Laboratory data

Task: give the experimental result for BAs (cubic).
Answer: band gap 1.8 eV

Q: What band gap has been measured for ErMnO3 (hexagonal, approximate value, p-type)?
A: 1.6 eV.

Q: What band gap has been measured for CuGaS2 (film, spray pyrolysis)?
A: 2.1 eV.

Q: What band gap has been measured for GaN (F-43m, zincblende, direct, extrapolated to 0 K, 0 K)?
A: 3.3 eV.

Task: give the experimental result for CdSiP2 (chalcopyrite).
Answer: band gap 2.2 eV

Q: What band gap has been measured for ZnIn2Se4 (direct, photoconductivity, 300 K)?
A: 2.0 eV.

Task: give the experimental result for Si (indirect, literature value at 0 K, 0 K).
Answer: band gap 1.2 eV

Task: give the experimental result for C (Fd-3m, diamond).
Answer: band gap 5.4 eV